Reported measurements

Al2O3 (at 587.6 nm, ruby, Cr-doped (ruby), in the basal plane, 295 K) | experimental | refractive index 1.8
TeO2 (at 671 nm, rhombic (tellurite), Li line, least principal value) | experimental | refractive index 2
ZnSe (at 3000 nm, Kodak Irtran 4) | experimental | refractive index 2.4
HgS (at 589 nm, red, hexagonal, lower of two listed values) | experimental | refractive index 2.9